{"formula": "CaFe(SiO3)2 (at 589 nm, hedenbergite, mean refractive index)", "source": "experimental", "refractive index": 1.74}
{"formula": "ZrO2 (film, optical coating material)", "source": "experimental", "refractive index": 2.08}
{"formula": "C (film, at 633 nm, diamond-like carbon)", "source": "experimental", "refractive index": 2.49}
{"formula": "Pb5(PO4)3Cl (at 589 nm, pyromorphite, in the basal plane)", "source": "experimental", "refractive index": 2.058}